{"formula": "DyBa2Cu3O7 (incongruent (peritectic decomposition), in air, oxygen content nominal)", "source": "experimental", "melting point [°C]": 1010}
{"formula": "GeSbBiTe4 (trigonal, congruent)", "source": "experimental", "melting point [°C]": 577}
{"formula": "Ta (Im-3m, bcc)", "source": "experimental", "melting point [°C]": 3030}
{"formula": "K5As3O10 (metastable; ordinarily decomposes at 630 C)", "source": "experimental", "melting point [°C]": 650}